SmPt2Si2
Band gap: 0 eV

Li2IrSi3
Band gap: 0 eV